By experiment, one obtains for Cs4Sn2Te7 (monoclinic, calculated from lattice parameters) a density of 4.64 g/cm³.

By experiment, one obtains for CsCl (cubic, 298 K) a density of 3.988 g/cm³.

Measurements on Fe2SiO4 (Pnma, fayalite, 293 K) yield a density of 4.35 g/cm³.

By experiment, one obtains for Cu0.903Zn0.097 a density of 8.8 g/cm³.

Measurements on Na2UF6 (β2, hexagonal) yield a density of 5.74 g/cm³.

Measurements on Cu2GeSe3 (monoclinic, calculated from X-ray cell) yield a density of 5.622 g/cm³.

Measurements on CaV6O16(H2O)3 (metahewettite, monoclinic) yield a density of 2.94 g/cm³.

By experiment, one obtains for HFeO2 (Pnma, goethite, specific gravity of natural mineral) a density of 4.37 g/cm³.

By experiment, one obtains for W a density of 19.21 g/cm³.

Measurements on K2LiAlF6 (P3m1, high-temperature form, X-ray density) yield a density of 2.998 g/cm³.

By experiment, one obtains for Ag2CrO4 (298 K) a density of 5.63 g/cm³.

Measurements on BBr3 (hexagonal, calculated from crystal structure) yield a density of 3.41 g/cm³.

By experiment, one obtains for CdPr2Se4 (I-43d, Th3P4 type, calculated from lattice parameter) a density of 6.67 g/cm³.

By experiment, one obtains for Ca(Tb0.5Ta0.5)O3 (perovskite-type) a density of 6.551 g/cm³.

By experiment, one obtains for Ca3Al2(SiO4)3 (grossularite, natural gem, from specific gravity) a density of 3.61 g/cm³.

Measurements on C (amorphous, film, tetrahedral amorphous carbon, 600 A film, pulsed laser deposited at 11 J/cm2) yield a density of 3 g/cm³.

Measurements on FeTiO3 yield a density of 4.74 g/cm³.

By experiment, one obtains for LaCrO3 (perovskite, from unit-cell volume) a density of 6.773 g/cm³.

By experiment, one obtains for Sn (β (white tin), 291 K) a density of 7.29 g/cm³.

Measurements on SiO2 (amorphous, film, deposited by SiF4 transport at 500 C) yield a density of 2.23 g/cm³.

Measurements on Ni (specific gravity, commercial purity) yield a density of 8.89 g/cm³.

Measurements on AgFe2S3 (Cmcm, sternbergite, 298 K) yield a density of 4.303 g/cm³.

Measurements on Na2Fe(SO4)2(OH)(H2O)3 (Pnma, sideronatrite) yield a density of 2.28 g/cm³.

Measurements on Mn5(SiO4)2(OH)2 (alleghanyite) yield a density of 4 g/cm³.